Values from experiment

composition	bond length (measured) [Å]
BaNi(CN)4(H2O)4 (C1 site, for Ni-C)	1.859
CoO (Fm-3m, rocksalt, mean over the MX6 octahedron, for Co-O)	2.133